Laboratory data

Measurements on Os (3d3/2, for Os) yield a core-level binding energy of 2031 eV.
Measurements on KF (3p, charging-corrected, relative to vacuum, for K) yield a core-level binding energy of 21.7 eV.
Measurements on Al2O3 (sapphire, 2p, for Al) yield a core-level binding energy of 74.1 eV.
Measurements on Tm (4p1/2, for Tm) yield a core-level binding energy of 385.9 eV.
Measurements on SiO2 (amorphous, film, Si 2p, evaporated film on YBa2Cu3O7-x, for Si, 298 K) yield a core-level binding energy of 103.6 eV.
By experiment, one obtains for SnS2 (film, 2p3/2, few-layer CVD flakes on SiO2/Si, for S) a core-level binding energy of 161.8 eV.
By experiment, one obtains for Sn (4p1/2, one-particle approximation not valid, for Sn) a core-level binding energy of 83.6 eV.
By experiment, one obtains for YBa2Cu3O7 (1s, O in CuO2 planes, fitted component, for O) a core-level binding energy of 528.1 eV.
By experiment, one obtains for RbI (3s1/2, for I) a core-level binding energy of 1070.7 eV.
By experiment, one obtains for LiNbO3 (Mo 3d3/2, Mo6+ dopant; 0.5 mol% Mo, 7.2 mol% Zn codoped, for Mo) a core-level binding energy of 236.7 eV.
By experiment, one obtains for ZrO2 (3d5/2, referenced to adventitious C 1s at 284.9 eV, for Zr) a core-level binding energy of 182.2 eV.
By experiment, one obtains for Er (4s, for Er) a core-level binding energy of 449.8 eV.
By experiment, one obtains for CeO2 (powder, O 1s, lattice oxygen, for O) a core-level binding energy of 529.7 eV.
By experiment, one obtains for HgCl2 (4f7/2, for Hg) a core-level binding energy of 101.4 eV.
Measurements on (In0.95Fe0.05)2O3 (film, 2p3/2, film grown at low oxygen pressure, mixed Fe2+ and Fe3+, for Fe) yield a core-level binding energy of 710.4 eV.
Measurements on WS2 (3d5/2, for W) yield a core-level binding energy of 1807.7 eV.
By experiment, one obtains for SbSI (powder, 3d5/2, C 1s at 284.5 eV, for Sb) a core-level binding energy of 529.5 eV.
By experiment, one obtains for Te (3p3/2, from valence band top, for Te) a core-level binding energy of 820 eV.
By experiment, one obtains for Na2SO4 (Na 1s, for Na) a core-level binding energy of 1071 eV.
Measurements on C60 (fullerene solid, 1s, for C) yield a core-level binding energy of 285 eV.
Measurements on CdO (3d5/2, for Cd) yield a core-level binding energy of 404.2 eV.
By experiment, one obtains for Ni (film, 2p3/2, metallic Ni main peak, coating after CVD in CH4/H2, for Ni) a core-level binding energy of 853 eV.
By experiment, one obtains for CsCl (4s1/2, for Cs) a core-level binding energy of 229.3 eV.
By experiment, one obtains for C (film, graphite, 1s, deposited on Cu50Ni50 foil, for C) a core-level binding energy of 284.4 eV.
By experiment, one obtains for Fe (2p1/2, for Fe) a core-level binding energy of 720.3 eV.
Measurements on MoSe2 (powder, Se 3d3/2, nanosheets about 20 nm thick, mixed 2H and 3R, for Se) yield a core-level binding energy of 55.3 eV.
By experiment, one obtains for RbUO2(NO3)3 (4f7/2, for U) a core-level binding energy of 384.7 eV.
Measurements on CrOOH (film, line not stated; fitted component of passive film on Cr-Mo steel, for Cr) yield a core-level binding energy of 577 eV.
By experiment, one obtains for Si ((001) face, 8.2e+14 carriers per cm³, 2p3/2, n-type, under thermal SiO2, includes surface band bending, for Si) a core-level binding energy of 99.36 eV.
By experiment, one obtains for Lu (4s, for Lu) a core-level binding energy of 506 eV.
Measurements on ZnCl2 (2p3/2, for Zn) yield a core-level binding energy of 1023 eV.
By experiment, one obtains for CuIn(Se0.5S0.5)2 (film, 3d5/2, for In) a core-level binding energy of 444.6 eV.